Reported measurements

formula, source, resistivity [μΩ cm]
"Cu (polycrystal, electrodeposited, sulfate bath without additives, after annealing)", experimental, 1.7
Mn0.3NbS2 (6.5e+21 carriers per cm³), experimental, 150
Fe0.942Si0.058, experimental, 48
"Cu0.480Ni0.520 (50 wt% Cu, 350 K)", experimental, 50
As (printed as conductivity), experimental, 33
"K (Im-3m, bcc, 293 to 298 K)", experimental, 7.5
Pt (1773 K), experimental, 55
W, experimental, 5.7
Nd (hexagonal), experimental, 64
"Cu (ideal resistivity, 150 K)", experimental, 0.7
"Ni (defect contribution subtracted, 298 K)", experimental, 7
"Mg (99.8% purity, 293 K)", experimental, 4.5
"Hg (solid, conductivity, solid, 89.7 K)", experimental, 7
"Sn (high purity, 298 K)", experimental, 11
"Cr (electrical conductivity, 300 K)", experimental, 12
"YBa2Cu3O7 (twinned crystal; rho(295 K) minus rho(0), residual part subtracted, in the basal plane, 295 K)", experimental, 380